{"formula": "FeS2 (pyrite, 298 K)", "source": "measured", "standard entropy [J/(mol K)]": 53}
{"formula": "NaNO2 (298 K)", "source": "measured", "standard entropy [J/(mol K)]": 104}
{"formula": "MnO (298 K)", "source": "measured", "standard entropy [J/(mol K)]": 60}
{"formula": "Na2S2O3(H2O)5 (298.15 K)", "source": "measured", "standard entropy [J/(mol K)]": 372}